Reported measurements

By experiment, one obtains for CdCu1.5Ge0.5 (λ2 Laves phase) a unit cell of a = 7.115 Å.
Measurements on TmMn2O5 (298 K) yield a unit cell of a = 7.24 Å, b = 8.4 Å, c = 5.67 Å.
Measurements on CrSi (cubic) yield a unit cell of a = 4.607 Å.
By experiment, one obtains for (NH4)2BeF4 (basic subcell, true cell has doubled b, 298 K) a unit cell of b = 10.39 Å.
By experiment, one obtains for InAs (P63mc, wurtzite) a unit cell of a = 4.274 Å.
By experiment, one obtains for K3Cs6Sb(AlSb3) (hexagonal) a unit cell of a = 11.017 Å, c = 11.589 Å.
Measurements on MnY2S4 (MnY2S4 type) yield a unit cell of c = 3.76 Å.
Measurements on Ni4N (polycrystal, II, tetragonal) yield a unit cell of a = 3.72 Å, c = 7.28 Å.
Measurements on In3Zr (I4/mmm, D022) yield a unit cell of a = 4.238 Å, c = 9.786 Å.
Measurements on CsNO3 (Pm-3m, CsCl type, high-temperature form, above 161 C) yield a unit cell of a = 4.49 Å.
By experiment, one obtains for ZnGa2Te4 (structure assignment uncertain, 298 K) a unit cell of a = 5.937 Å, c = 11.87 Å.
Measurements on Yb14MnBi11 (I41/acd, Ca14AlSb11 type) yield a unit cell of a = 16.989 Å, c = 22.248 Å.
By experiment, one obtains for PbZn2(AsO4)2(H2O)2 (helmutwinklerite, triclinic, supercell) a unit cell of a = 22.4 Å, b = 22.44 Å, c = 7.62 Å.
Measurements on Mg2Ga (hexagonal) yield a unit cell of a = 7.87 Å, c = 6.95 Å.
By experiment, one obtains for TiPt (α, B19) a unit cell of c = 4.82 Å.
Measurements on CoTiO3 (R-3, ilmenite) yield a unit cell of a = 5.065 Å, c = 13.92 Å.
Measurements on Ag2S (Im-3m, β, cubic) yield a unit cell of a = 4.88 Å.
Measurements on PbN2S2(NH3) (monoclinic) yield a unit cell of c = 6.102 Å.
By experiment, one obtains for MgZn2 (η (hexagonal), precipitate in Al alloy matrix) a unit cell of a = 5.18 Å, c = 8.52 Å.
By experiment, one obtains for LaGa0.80Sn0.20Sb2 (SmGaSb2 type) a unit cell of a = 4.382 Å, b = 22.909 Å, c = 4.403 Å.
Measurements on SmPO4 (monazite) yield a unit cell of a = 6.682 Å, b = 6.888 Å, c = 6.365 Å.
By experiment, one obtains for Si0.25V0.70Cr0.05 (Pm-3n, A15) a unit cell of a = 4.709 Å.
Measurements on Co (Fm-3m, α, fcc, above 422 C) yield a unit cell of a = 3.545 Å.
By experiment, one obtains for Li0.8Ir4Sb11Sn (Im-3, filled skutterudite) a unit cell of a = 9.267 Å.